Experimental results

composition & method & formation enthalpy [kJ/mol] \\
\hline
SrCl2 & experiment & -828 \\
Ce2(WO4)3 & experiment & -4694 \\
Mg2Ge & experiment & -114 \\
CuO (298 K) & experiment & -155.2 \\
Fe3C (298 K) & experiment & 25.1 \\
ZrO2 (298 K) & experiment & -1090 \\
PtS (powder, 298 K) & experiment & -83.7 \\
CeS (298 K) & experiment & -456.7 \\
Cs2MoO4 & experiment & -1514.6 \\
AlI3 & experiment & -294 \\
CaMg2 (Laves phase, 298 K) & experiment & -39.4 \\
UGe & experiment & -61.9 \\
CdCl2(H2O) (298 K) & experiment & -688.4 \\
SnS2 (298 K) & experiment & -153.5 \\
CdSeO3 & experiment & -575.3 \\
BeO (298 K) & experiment & -610.9 \\
NaCN & experiment & -90.71 \\
SrSO4 (celestite, 298.15 K) & experiment & -1453.2 \\
NH4NO3 (solid, 298.15 K) & experiment & -365.5 \\
PH4Br (298 K) & experiment & -127.6 \\
Mg(NO3)2(H2O)2 & experiment & -1409 \\
AuF3 (298 K) & experiment & -360 \\
VF4 (298 K) & experiment & -1344 \\
RbBO2 (298 K) & experiment & -974.9 \\
Ce2S3 (I-43d, D7_3 type, cubic, 298 K) & experiment & -1188 \\
As2O3 (P21/c, claudetite (monoclinic), 298 K) & experiment & -655.67 \\
Ca2P2O7 (298 K) & experiment & -3338.8 \\
Cu2O & experiment & -168.6 \\
SrF2 (298 K) & experiment & -1216 \\
CaTiO3 (α, 298 K) & experiment & -1658.5 \\
GdI3 (298 K) & experiment & -594 \\
PrCl3(H2O)7 (298.15 K) & experiment & -3199 \\